Values from experiment

LaKMnMoO6 (P222, powder, orthorhombic double perovskite) was studied experimentally, and its Curie temperature equals 180 K.
ErRh4B4 (tetragonal) was studied experimentally, and its Curie temperature equals 0.9 K.